BiSI (I, 298 K) by measurement -> unit cell a = 8.519 Å, b = 10.177 Å, c = 4.172 Å
Ca0.98Mn0.92Mg0.1Fe0.008SiO4 (olivine) by measurement -> unit cell a = 4.913 Å, b = 11.147 Å, c = 6.489 Å